Q: What electron mobility has been measured for GaP?
A: 200 cm²/(V s).

Task: give the experimental result for SiC (film, 1.2e+19 carriers per cm³, n-type, undoped polycrystalline plasma CVD film, deposited at 1040 C, C/Si 1.12, Hall).
Answer: electron mobility 6.8 cm²/(V s)

Task: give the experimental result for Bi2Te3 (film, 9.5e+20 carriers per cm³, n-type, layered sputtered film, 298 K).
Answer: electron mobility 12 cm²/(V s)

Q: What electron mobility has been measured for GaAs?
A: 10000 cm²/(V s).

Task: give the experimental result for CdSe (impurity concentration 1e14 cm-3, 300 K).
Answer: electron mobility 620 cm²/(V s)

Q: What electron mobility has been measured for GaP0.38As0.62 (1.5e+15 carriers per cm³, epitaxial, vapor phase, 300 K)?
A: 3150 cm²/(V s).

Task: give the experimental result for Fe2O3 (R-3c, polycrystal, hematite, 1200 K).
Answer: electron mobility 0.1 cm²/(V s)

Q: What electron mobility has been measured for Ga0.47In0.53As (film, 1.1e+16 carriers per cm³, nominally undoped n-type MOCVD epilayer on InP, nearly lattice-matched, Hall, 77 K)?
A: 21000 cm²/(V s).

Q: What electron mobility has been measured for CdSiP2 (I-42d, chalcopyrite, n-type, carrier density 1e10 to 1e12 cm-3, 300 K)?
A: 90 cm²/(V s).

Task: give the experimental result for ZnO (P63mc, wurtzite, Hall, 300 K).
Answer: electron mobility 200 cm²/(V s)

Task: give the experimental result for InP (F-43m, zincblende, 300 K).
Answer: electron mobility 4500 cm²/(V s)

Task: give the experimental result for Si (Fd-3m, diamond, maximum, lightly doped limit, 300 K).
Answer: electron mobility 1500 cm²/(V s)

Task: give the experimental result for GaP (F-43m, zincblende, 300 K).
Answer: electron mobility 120 cm²/(V s)

Task: give the experimental result for Yb0.1Co4Sb12 (2e+20 carriers per cm³, skutterudite, nominal composition, measured void occupancy 7.6%).
Answer: electron mobility 17 cm²/(V s)

Q: What electron mobility has been measured for Ga2O3 (C2/m, film, 7.4e+15 carriers per cm³, β, unintentionally doped, grown by MOCVD, 298 K)?
A: 176 cm²/(V s).

Q: What electron mobility has been measured for SmS (4.3e+18 carriers per cm³, 298 K)?
A: 22 cm²/(V s).

Task: give the experimental result for Si (Fd-3m, diamond cubic, typical maximum observed, 300 K).
Answer: electron mobility 1360 cm²/(V s)

Q: What electron mobility has been measured for CdS (highest value obtained, drift, 300 K)?
A: 340 cm²/(V s).

Task: give the experimental result for Si (very lightly doped limit, 300 K).
Answer: electron mobility 1500 cm²/(V s)

Task: give the experimental result for ZnO (P63mc, 6.4e+15 carriers per cm³, wurtzite, hydrothermally grown, 298 K).
Answer: electron mobility 226 cm²/(V s)

Q: What electron mobility has been measured for ZnO (P63mc, wurtzite, low n-type conductivity, Hall, 300 K)?
A: 200 cm²/(V s).

Q: What electron mobility has been measured for Ga0.47In0.53As (high purity, 298 K)?
A: 12000 cm²/(V s).

Task: give the experimental result for SiC (R3m, 4.8e+17 carriers per cm³, 15R, n-type).
Answer: electron mobility 254 cm²/(V s)

Q: What electron mobility has been measured for Ge (film, 4.2e+18 carriers per cm³, n-type, P-doped, epitaxial, optical Drude mobility)?
A: 733 cm²/(V s).